For YbPd2Si2, the band gap is zero.

For Na6Si3S8O, the band gap is 3.57 eV.